{"formula": "Ca", "source": "measured", "resistivity [μΩ cm]": 3.16}
{"formula": "Nd (293 K)", "source": "measured", "resistivity [μΩ cm]": 64}
{"formula": "Ta2N (hexagonal)", "source": "measured", "resistivity [μΩ cm]": 220}
{"formula": "Mo (bcc, 293 K)", "source": "measured", "resistivity [μΩ cm]": 5.7}
{"formula": "Fe0.53Ni0.47 (polycrystal, nominal 48% Ni by weight, annealed at about 1000 C)", "source": "measured", "resistivity [μΩ cm]": 45}
{"formula": "Os (hcp, 293 K)", "source": "measured", "resistivity [μΩ cm]": 8.123}
{"formula": "Pb (printed as conductivity, 273 K)", "source": "measured", "resistivity [μΩ cm]": 19}
{"formula": "Cu0.977Al0.023 (1 wt% Al, 350 K)", "source": "measured", "resistivity [μΩ cm]": 5}